Reported measurements

Researchers measured Mg (800 K) and found that its linear thermal expansion coefficient is 35.4 10⁻⁶/K.
When NiTi (martensite phase) is measured, the linear thermal expansion coefficient is 6.6 10⁻⁶/K.
Researchers measured Al2O3 (polycrystal, 150 K) and found that its linear thermal expansion coefficient is 1.9 10⁻⁶/K.
Researchers measured Cd(CN)2 (150 to 375 K) and found that its linear thermal expansion coefficient is -20.4 10⁻⁶/K.
When Ni (>99% pure) is measured, the linear thermal expansion coefficient is 13.3 10⁻⁶/K.
When ThO2 (Fm-3m, fluorite type, mean coefficient on heating, labelled alpha-1000) is measured, the linear thermal expansion coefficient is 9.6 10⁻⁶/K.
When B (1073 to 1323 K) is measured, the linear thermal expansion coefficient is 6.9 10⁻⁶/K.
When Co0.4Ni0.6 (film, electrodeposited, 293 to 533 K) is measured, the linear thermal expansion coefficient is 13.1 10⁻⁶/K.
When Tb (P63/mmc, hcp, 298 to 773 K) is measured, the linear thermal expansion coefficient is 9.48 10⁻⁶/K.
Researchers measured Y0.8Ca0.2Cr0.85Ni0.15O3 (ceramic, in air, oxygen content nominal, 1173 K) and found that its linear thermal expansion coefficient is 11.5 10⁻⁶/K.
Researchers measured Ta (273 to 373 K) and found that its linear thermal expansion coefficient is 6.48 10⁻⁶/K.
Researchers measured BeO (ceramic, 99.5% pure substrate) and found that its linear thermal expansion coefficient is 7.5 10⁻⁶/K.
Researchers measured Be (298 K) and found that its linear thermal expansion coefficient is 12.1 10⁻⁶/K.
When Ti (hexagonal) is measured, the linear thermal expansion coefficient is 8.2 10⁻⁶/K.
Researchers measured LiYF4 (along a, 300 K) and found that its linear thermal expansion coefficient is 14.31 10⁻⁶/K.
Researchers measured Na (recommended values, 350 K) and found that its linear thermal expansion coefficient is 74 10⁻⁶/K.
When Si3N4 (P63, β, along c, 273 to 773 K) is measured, the linear thermal expansion coefficient is 2.84 10⁻⁶/K.
When Eu (500 K) is measured, the linear thermal expansion coefficient is 19 10⁻⁶/K.
Researchers measured KGd(WO4)2 (Yb-doped, along b) and found that its linear thermal expansion coefficient is 3.6 10⁻⁶/K.
Researchers measured ZnAl2O4 (298 to 1273 K) and found that its linear thermal expansion coefficient is 8.72 10⁻⁶/K.
When LaCrO3 (perovskite, in wet air, oxygen content 3-delta, 320 to 1270 K) is measured, the linear thermal expansion coefficient is 8 10⁻⁶/K.
Researchers measured Si3N4 (ceramic, hot-pressed engineering ceramic) and found that its linear thermal expansion coefficient is 2.7 10⁻⁶/K.
Researchers measured Al2O3 (ceramic, 99% alumina ceramic, 298 to 773 K) and found that its linear thermal expansion coefficient is 7.5 10⁻⁶/K.
When Al4.48Si1.52O9.76 (mullite, undoped sinter-mullite, x = 0.24, along b, 573 to 1173 K) is measured, the linear thermal expansion coefficient is 7 10⁻⁶/K.